Values from experiment

formula	formation enthalpy (measured) [kJ/mol]
Mg(OH)2 (brucite, 298 K)	-924.5
Al2Se3 (298 K)	-540
CaBr2	-682.8
FeBr2	-236
CaAl2SiO6 (pyroxene, 298 K)	-3293.2
BaPuO3 (298 K)	-1654.2
BaBr2(NH3)	-850.3
CdCO3 (otavite, 298 K)	-749.1
BaV2O6 (298 K)	-2282
NH4Cl (solid, 298 K)	-315
Ti3O5 (α, 298 K)	-2460
SnTe (cubic)	-61.1